Experiments find that Al (film, at 900 nm, 298 K) has a refractive index of 1.96.